Values from experiment

SiC (effective, slow branch, for B, 2073 K) by measurement -> diffusion coefficient 2.5e-13 cm²/s
Cr0.52Fe0.48 (α, interdiffusion, for Cr-Fe, 1523 K) by measurement -> diffusion coefficient 2.78e-09 cm²/s
Si (interstitial Fe, literature value, for Fe, 673 K) by measurement -> diffusion coefficient 9.6e-09 cm²/s
Ta (α, for D, 298 K) by measurement -> diffusion coefficient 1.4e-06 cm²/s
Pd0.18Au0.22Ag0.6 (partial (direct) coefficient in ternary alloy, Ag as dependent component, for Pd, 1048 K) by measurement -> diffusion coefficient 4.6e-12 cm²/s
UO2 (effective, from in-pile release analysis, for I, 1429 K) by measurement -> diffusion coefficient 6.8e-15 cm²/s
La0.6Ca0.4Co0.8Fe0.2O3 (tracer, oxygen-deficient (3-delta), pO2 70 kPa, for O, 973 K) by measurement -> diffusion coefficient 2e-08 cm²/s
Fe (Fm-3m, fcc, for C, 1273 K) by measurement -> diffusion coefficient 3.2e-07 cm²/s
Ag0.829Cd0.171 (partial (intrinsic) coefficient in concentration gradient, for Ag, 1073.5 K) by measurement -> diffusion coefficient 2.77e-09 cm²/s
Fe (Im-3m, bcc, for C, 473 K) by measurement -> diffusion coefficient 1e-11 cm²/s
AgBr (for S, 573 K) by measurement -> diffusion coefficient 2e-12 cm²/s
Pd0.36Au0.42Ag0.22 (partial (direct) coefficient in ternary alloy, Pd as dependent component, for Au, 1198 K) by measurement -> diffusion coefficient 4.4e-11 cm²/s
Ge (for S, 1193 K) by measurement -> diffusion coefficient 1e-09 cm²/s
UO2 (effective, from in-pile release analysis, for I, 1724 K) by measurement -> diffusion coefficient 1.45e-13 cm²/s
Ag0.834Zn0.166 (for Zn, 1123 K) by measurement -> diffusion coefficient 2.3e-08 cm²/s
Ni3S2 (polycrystal, for Ni, 873 K) by measurement -> diffusion coefficient 1.5e-07 cm²/s
Si (CVD, float-zone Si, for Si, 1473 K) by measurement -> diffusion coefficient 3e-14 cm²/s
CoS (self-diffusion, metal-deficient Co1-yS, for Co, 993 K) by measurement -> diffusion coefficient 7e-07 cm²/s
FeCo (Fe-59 tracer, equiatomic alloy, for Fe, 1129 K) by measurement -> diffusion coefficient 1.04e-11 cm²/s
Fe (Fm-3m, fcc, for Ni, 1273 K) by measurement -> diffusion coefficient 2.5e-12 cm²/s
Fe (Im-3m, α (bcc), for Co, 1073 K) by measurement -> diffusion coefficient 1.5e-12 cm²/s
La0.65Sr0.35MnO3 (tracer diffusion, oxygen-deficient (3-delta), for O, 1173 K) by measurement -> diffusion coefficient 4e-14 cm²/s
WO3 (film, sputtered film, Li content near 0, for Li) by measurement -> diffusion coefficient 2.1e-11 cm²/s
Si (for As, 1373 K) by measurement -> diffusion coefficient 2e-14 cm²/s
KBr (solute given as H2 gas, for H, 873 K) by measurement -> diffusion coefficient 0.00055 cm²/s
GaAs (effective value at surface Zn concentration about 1e20 cm-3, 10 s rapid thermal pulse, from junction depth, for Zn, 1023 K) by measurement -> diffusion coefficient 1e-11 cm²/s
AgMg (50.08 at.% Mg, for Ag, 973.2 K) by measurement -> diffusion coefficient 4.02e-10 cm²/s
Fe (γ, self-diffusion, for Fe, 1373 K) by measurement -> diffusion coefficient 9e-12 cm²/s
Si (intrinsic, for Sb, 1465 K) by measurement -> diffusion coefficient 2.8e-13 cm²/s
Si (amorphous, film, hydrogenated a-Si:H, glow discharge deposited, for O, 723 K) by measurement -> diffusion coefficient 6e-18 cm²/s
Ni (for Fe, 1273 K) by measurement -> diffusion coefficient 9.4e-12 cm²/s
Pb (for Ag, 558 K) by measurement -> diffusion coefficient 9.1e-08 cm²/s